Cr (Im-3m, bcc) | lab-measured | vacancy migration energy 0.95 eV
Bi (rhombohedral) | lab-measured | vacancy migration energy 0.5 eV
LiF (free vacancy, for Li) | lab-measured | vacancy migration energy 0.71 eV
NaF (for Na) | lab-measured | vacancy migration energy 0.97 eV
Ni (fcc) | lab-measured | vacancy migration energy 1.27 eV
Au (zone-refined gold) | lab-measured | vacancy migration energy 0.84 eV
KCl (free vacancy, enthalpy, for K) | lab-measured | vacancy migration energy 0.73 eV
Na2S (Fm-3m, fluorite, cation vacancy, for Na) | lab-measured | vacancy migration energy 0.61 eV